Mg3As2 has a 2.6 eV forbidden gap.

For AsI3, the forbidden gap is 2.08 eV.